Laboratory data

Experiments find that RbMnCl3 (P63/mmc, hexagonal, hexagonal BaTiO3 type) has a density of 3.1 g/cm³. Experiments find that Cu3Al4(PO4)2(OH)12(H2O)2 (sieleckiite, triclinic) has a density of 3.02 g/cm³. Experiments find that Mg2Si (Fm-3m, antifluorite) has a density of 1.998 g/cm³. Experiment gives NaCaB5O9(H2O)5 (P21/c, probertite) a density of 2.131 g/cm³. Experiment gives Mo3Si (cubic, theoretical density) a density of 8.97 g/cm³. Experiment gives Ag2ZnSnS4 (pirquitasite, X-ray density, natural mineral) a density of 4.822 g/cm³. Experiments find that K2B4O7(H2O)4 (orthorhombic, 293 K) has a density of 1.919 g/cm³. Experiments find that Li3BN2 (α, tetragonal, calculated from X-ray cell) has a density of 1.747 g/cm³. Experiments find that PbCuAsS3 (Pmn21, seligmannite) has a density of 5.38 g/cm³. Experiment gives Mg(OH)2 (brucite) a density of 2.34 g/cm³. Experiments find that Se (amorphous) has a density of 4.29 g/cm³. Experiment gives Al2O3 (R-3c, corundum, given as specific gravity) a density of 4 g/cm³. Experiment gives MgCr2O4 (Fd-3m, magnesiochromite (spinel)) a density of 4.39 g/cm³. Experiments find that Ag3Pb6(Sb8Bi3)S24 (holubite, monoclinic, calculated from X-ray cell) has a density of 5.899 g/cm³. Experiments find that Al3(PO4)(OH)6(H2O)6 (evansite, natural, white, 0.87 wt% Fe2O3) has a density of 1.874 g/cm³. Experiments find that KFe2(PO4)2(OH)(H2O)2 (P21/c, leucophosphite, calculated from X-ray cell) has a density of 2.911 g/cm³. Experiment gives Na7Al5Si7O24(CO3)(H2O)3 (P63mc, cancrisilite) a density of 2.4 g/cm³. Experiments find that ZrSiO4 (zircon, 298 K) has a density of 4.668 g/cm³. Experiments find that NH4NO2 (solid, printed as specific gravity, 293 K) has a density of 1.7 g/cm³. Experiment gives NbMoCrTiAl (bcc) a density of 6.6 g/cm³. Experiments find that Yb2S3 (rhombohedral, theoretical density) has a density of 6.04 g/cm³. Experiments find that Ag2CrO4 has a density of 5.6 g/cm³. Experiment gives CsH a density of 3.43 g/cm³. Experiments find that AlPO4 (trigonal, 298 K) has a density of 2.56 g/cm³. Experiments find that MnTa2O6 (manganotantalite, given as specific gravity) has a density of 8.003 g/cm³. Experiments find that LaCl3 (P63/m) has a density of 3.86 g/cm³. Experiment gives Ni(BrO3)2(H2O)6 a density of 2.575 g/cm³. Experiments find that Mg2Si (Fm-3m) has a density of 1.95 g/cm³. Experiment gives Cu4PbBiFeS6 (miharaite, calculated from X-ray cell) a density of 6.04 g/cm³. Experiments find that SbI3 (R-3, powder, trigonal (red), AsI3 type, 298 K) has a density of 4.93 g/cm³. Experiments find that Fe (873 K) has a density of 7.6 g/cm³. Experiments find that NaBePO4 (beryllonite) has a density of 2.82 g/cm³.